Laboratory data

- Cu (printed as specific gravity): density (experimental) 8.85 g/cm³
- Pb14Sb30O5S54 (scainiite, monoclinic): density (experimental) 5.56 g/cm³
- Zn (rolled, 293 K): density (experimental) 7.15 g/cm³
- YAlO3 (Ce-doped): density (experimental) 5.4 g/cm³
- Yb5Ga2Sb6 (orthorhombic): density (experimental) 7.859 g/cm³
- Pb2Te3O8 (orthorhombic, calculated from X-ray cell): density (experimental) 7.08 g/cm³
- TiS2 (P-3m1, C6, Ti1+xS2, x near 0, 298 K): density (experimental) 3.22 g/cm³
- U6Ni: density (experimental) 17.6 g/cm³
- U3O8 (orthorhombic, 293 K): density (experimental) 8.3 g/cm³
- B: density (experimental) 2.463 g/cm³
- K2Cr2O7 (lopezite): density (experimental) 2.7 g/cm³
- Pb3AgMnSb5S12 (Pmmm, uchucchacuaite): density (experimental) 5.57 g/cm³
- Al2O3 (R-3c, corundum, synthetic colour-change sapphire, lightly doped): density (experimental) 3.99 g/cm³
- SbNbO4 (Pna21, stibiocolumbite, calculated from unit cell): density (experimental) 5.68 g/cm³
- MnP: density (experimental) 5.706 g/cm³
- ZrSiO4 (zircon, high (crystalline) zircon): density (experimental) 4.68 g/cm³
- TmN: density (experimental) 10.923 g/cm³
- Ce (pure, 298 K): density (experimental) 6.9 g/cm³
- CaMn3Al2(PO4)4(OH)2(H2O)8 (whiteite-(CaMnMn), monoclinic): density (experimental) 2.768 g/cm³
- FeAl3 (monoclinic): density (experimental) 3.95 g/cm³
- CoTiO3 (R-3, ilmenite type, 298 K): density (experimental) 4.986 g/cm³
- LiBr (Fm-3m, NaCl structure): density (experimental) 3.464 g/cm³
- Cu2S (chalcocite): density (experimental) 5.7 g/cm³
- Nb3Sn: density (experimental) 8.92 g/cm³
- K4Fe(CN)6(H2O)3 (tetragonal): density (experimental) 1.85 g/cm³
- Ca2H2Si2O7(H2O) (Fdd2, suolunite): density (experimental) 2.683 g/cm³
- Na4XeO6(H2O)6 (orthorhombic): density (experimental) 2.59 g/cm³
- Au1.98La6Ge2S14 (hexagonal, 100 K): density (experimental) 5.479 g/cm³
- PbSeO3 (P21/m, molybdomenite, synthetic): density (experimental) 7.07 g/cm³
- Al (polycrystal, 99% pure, from specific gravity): density (experimental) 2.68 g/cm³
- Cu2(OH)3Cl (γ (hexagonal)): density (experimental) 3.75 g/cm³
- NaCl (printed as specific gravity): density (experimental) 2.161 g/cm³